{"formula": "Bi0.5Pb0.5Pt", "source": "experimental", "superconducting temperature [K]": 1.3}
{"formula": "Mo (amorphous)", "source": "experimental", "superconducting temperature [K]": 8.8}
{"formula": "NbTaTiZrGe", "source": "experimental", "superconducting temperature [K]": 8.5}
{"formula": "Nd1.85Ce0.15CuO4 (T' tetragonal, approximate)", "source": "experimental", "superconducting temperature [K]": 24}